Laboratory data

When Nb2O5 (at 1 kHz) is measured, the static permittivity is 280. When Bi0.51La0.09Pb0.4Fe0.6Ti0.4O3 (ceramic, at 1 kHz, tape cast, 298 K) is measured, the static permittivity is 525. When Ta2O5 (film, anodic oxide in tantalum capacitor) is measured, the static permittivity is 27. Researchers measured BaTiO3 (ceramic, poled, constant stress, along poling axis, 298 K) and found that its static permittivity is 1900. When BaNd2Ti3O10 (ceramic, at 4.2 GHz) is measured, the static permittivity is 60. Researchers measured Pb0.45Ca0.55((Fe0.5Nb0.5)0.99Zr0.01)O3 (ceramic, at 3.8 GHz) and found that its static permittivity is 82.5. Researchers measured SiO2 (amorphous, microwave frequency) and found that its static permittivity is 3.72. Researchers measured La0.42Ca0.58(Ca0.05Mg0.16Ti0.79)O3 (ceramic, at 5.3 GHz) and found that its static permittivity is 38. When SiC (P63mc, wurtzite) is measured, the static permittivity is 10.32. When Pb(Mg0.2167Nb0.4333Ti0.35)O3 (33 component, morphotropic phase boundary composition, 298 K) is measured, the static permittivity is 3000. Researchers measured Pb0.6Ca0.4(Fe0.5Nb0.5)0.95Sn0.05O3 (ceramic, at microwave (GHz) frequency) and found that its static permittivity is 139.4. Researchers measured SiO2 (amorphous, typical value, 293 K) and found that its static permittivity is 4.2.